Band gap
- Sn₂SbS₂I₃: 1.5 eV
- NbS₃ (P21/m): 0.38 eV